## Bi (R-3m)
Lab-measured results
density: 9.7 g/cm³

## LiF (griceite, initial density of shock-wave samples)
Lab-measured results
density: 2.638 g/cm³

## Er2Si2O7 (P21/c, powder, type D (monoclinic), 293 K)
Lab-measured results
density: 5.82 g/cm³

## Te (hexagonal chain)
Lab-measured results
density: 6.24 g/cm³

## CuSiO2(OH)2 (R-3, dioptase, X-ray density from cell)
Lab-measured results
density: 3.298 g/cm³

## C (Fd-3m, diamond, cubic, theoretical density from lattice)
Lab-measured results
density: 3.52 g/cm³

## CsBr (given as specific gravity, 293 K)
Lab-measured results
density: 4.44 g/cm³

## Be3Al2Si6O18 (beryl, specific gravity, natural mineral)
Lab-measured results
density: 2.7 g/cm³

## Zn2PO4(OH) (P-1, tarbuttite)
Lab-measured results
density: 4.21 g/cm³

## FeWO4 (P2/c, ferberite, calculated from unit cell)
Lab-measured results
density: 7.549 g/cm³

## Tl6Ge2Te6 (experimental density)
Lab-measured results
density: 7.61 g/cm³

## PuF4 (monoclinic, 298 K)
Lab-measured results
density: 7.1 g/cm³

## Np (298 K)
Lab-measured results
density: 20.5 g/cm³

## Ag0.82La3SnS7 (hexagonal, calculated from lattice parameters, 533 K)
Lab-measured results
density: 4.966 g/cm³

## SrFe12O19 (P63/mmc, magnetoplumbite (M-type), theoretical (full) density of single crystal)
Lab-measured results
density: 5.13 g/cm³

## Mg0.841Fe0.159SiO3 (orthopyroxene (bronzite), natural mineral)
Lab-measured results
density: 3.335 g/cm³

## CaTiO3 (perovskite)
Lab-measured results
density: 4 g/cm³

## BeAl2O4 (Pnma, chrysoberyl)
Lab-measured results
density: 3.708 g/cm³

## BaCl2
Lab-measured results
density: 3.86 g/cm³

## FeCO3 (siderite)
Lab-measured results
density: 3.96 g/cm³

## H2 (para-hydrogen, hexagonal)
Lab-measured results
density: 0.089 g/cm³

## CaMgSi2O6 (diopside, at STP)
Lab-measured results
density: 3.275 g/cm³

## Ca48Mg16Al3(BO3)15(CO3)18(SiO4)12Cl2(OH)6(H2O)3 (harkerite)
Lab-measured results
density: 2.959 g/cm³

## Pt0.7472Ir0.2528
Lab-measured results
density: 21.7 g/cm³